{"formula": "InCl3 (monoclinic)", "source": "experimental", "unit cell": "a = 6.41 Å, b = 11.1 Å, c = 6.31 Å"}
{"formula": "LiInS2 (orthorhombic)", "source": "experimental", "unit cell": "a = 6.89 Å, b = 8.06 Å, c = 6.48 Å"}
{"formula": "Al13Co4 (η, C-centred monoclinic, Al-deficient crystal, 43.85 wt% Co)", "source": "experimental", "unit cell": "a = 15.183 Å, b = 8.122 Å, c = 12.34 Å"}
{"formula": "FeSb (P63/mmc, B8_1)", "source": "experimental", "unit cell": "a = 4.124 Å, c = 5.173 Å"}